{"formula": "Pt (solid, at elevated temperature)", "source": "lab-measured", "mean surface energy [J/m²]": 2.1}